Laboratory data

formula	formation enthalpy (lab-measured) [kJ/mol]
CdCl2 (298 K)	-392
TlF3 (orthorhombic)	-573
LiBH4 (298 K)	-185
DyCl3	-1010
YI3 (298 K)	-598
VI3 (298 K)	-271
RbH (cubic, 298 K)	-59
CuCl2 (298 K)	-206
PbS (298 K)	-94
KAlSiO4 (kaliophilite, 298 K)	-2110
NiO (Fm-3m, rock salt)	-240
Co3O4 (298 K)	-854
ZnMoO4	-1140
Co3O4 (cobalt spinel)	-891
MoO3	-754
SiO2 (α-cristobalite, 298.15 K)	-908
Na2S (298 K)	-374
Sr2SiO4 (298 K)	-2270
NaCl (Fm-3m, rock salt (B1), 298 K)	-411
Ag9TlTe5 (298 K)	-207
B (amorphous, 298.15 K)	4
Hg2Cl2 (calomel, 298 K)	-265
Ti10O19 (298 K)	-8970
GeBi2Te4 (298 K)	-150
NaTe	-173
MoO3 (298 K)	-755
Mg(NO3)2 (cubic, 298 K)	-791
CaSeO4	-1120
MnO2	-522
Li2SO4(H2O) (P21, monoclinic, 298 K)	-1730
Mn5N2 (298 K)	-204
ZrF4 (C2/c, monoclinic, 298 K)	-1910